- NiFe2Se4: magnetic order (experimental) ferrimagnetic
- La0.24Fe0.76 (amorphous, film): magnetic order (experimental) ferromagnetic
- KFe(Fe(CN)6) (soluble Prussian blue): magnetic order (experimental) ferromagnetic
- Mn0.545Ga0.455 (η, CuAu-type face-centered tetragonal): magnetic order (experimental) ferrimagnetic
- Cu2MnSn (Heusler, ordered): magnetic order (experimental) ferromagnetic
- Gd(OH)3 (LaCl3 type): magnetic order (experimental) antiferromagnetic
- MnBr2 (low-temperature phase II): magnetic order (experimental) antiferromagnetic
- Ba2FeReO6 (Fm-3m, polycrystal, double perovskite): magnetic order (experimental) ferrimagnetic
- La2Fe14B (P42/mnm): magnetic order (experimental) ferromagnetic
- UPt3 (coexists with superconductivity below Tc): magnetic order (experimental) antiferromagnetic
- CaMn0.92Nb0.08O3 (G-type with weak ferromagnetic component): magnetic order (experimental) antiferromagnetic
- NdMnO3 (Pnma, orthorhombic perovskite, A-type): magnetic order (experimental) antiferromagnetic